Values from experiment

- W (theoretical density): density (lab-measured) 19.3 g/cm³